Experimental results

formula, source, linear thermal expansion coefficient [10⁻⁶/K]
Au0.687Ag0.313 (273 to 373 K), experimental, 16